Values from experiment

composition & method & standard entropy [J/(mol K)] \\
\hline
NiO (α, 298 K) & experiment & 38.08 \\
UO2 (cubic, 298 K) & experiment & 78 \\
CuS (hexagonal) & experiment & 67 \\
CrO2 (P42/mnm, rutile, 298 K) & experiment & 51 \\
Hg2Cl2 (298 K) & experiment & 191.86 \\
Co(OH)2 (298 K) & experiment & 83 \\
Ag2S (argentite, 298 K) & experiment & 151 \\
ZrO2 (monoclinic, 298 K) & experiment & 50.6 \\